Values from experiment

compound & method & reflectance [%] \\
\hline
Cu3AsSe3 (Fd-3m, at 420 nm, mgriite) & experiment & 27 \\
AgBi1.6Te2 (at 486 nm, volynskite) & experiment & 55 \\
Pd3Pb2 (at 580 nm, plumbopalladinite, R1, natural mineral) & experiment & 54 \\
Pd (at 4000 nm, polished, near-normal incidence) & experiment & 88 \\
FeS2 (Pa-3, at 700 nm, pyrite, specimen a) & experiment & 56 \\
Mg0.605Al0.395 (film, at 375 nm, δ, vaporized on glass, 298 K) & experiment & 70 \\
MoS2 (P63/mmc, 2H molybdenite, visible, along c) & experiment & 18 \\
MgAl2O4 (at 589 nm, spinel) & experiment & 7 \\